Experimental results

Li3PO4 (Pmn21, lithiophosphate) | lab-measured | density 2.5 g/cm³
NaY(SO4)2(H2O) (P3221, X-ray density) | lab-measured | density 3.1 g/cm³
Cu2S (high-digenite, I, cubic, X-ray density, 738 K) | lab-measured | density 5.6 g/cm³
Cs (printed as specific gravity, 293 K) | lab-measured | density 1.9 g/cm³
ZrCl4 (monoclinic) | lab-measured | density 2.8 g/cm³
Zn3P2 (given as relative density) | lab-measured | density 4.5 g/cm³
Nb (293 K) | lab-measured | density 8.5 g/cm³
SiO2 (cristobalite, tetragonal) | lab-measured | density 2.3 g/cm³
Nb (300 K) | lab-measured | density 8.6 g/cm³
Cu2S (chalcocite) | lab-measured | density 5.8 g/cm³
CsHgYSe3 (orthorhombic, calculated from X-ray cell, 153 K) | lab-measured | density 6 g/cm³
FeAs2 (Pnnm, loellingite, from unit cell) | lab-measured | density 7.5 g/cm³
BaSO3 | lab-measured | density 4.4 g/cm³
NiB | lab-measured | density 7.2 g/cm³
PbSO3 (scotlandite, monoclinic, calculated from X-ray cell) | lab-measured | density 6.4 g/cm³
NaPO3 (described as glassy mass) | lab-measured | density 2.5 g/cm³